For BaPtSi₃, the band gap is zero. The band gap of magnesium silicon nitride (MgSiN₂) is around 5.6 eV.